Band gap
- CuGa₃Se₅: 1.82 eV
- UCu₂Sn: 0 eV
- CuAl: 0 eV
- Cu₂MgSiS₄: 3.2 eV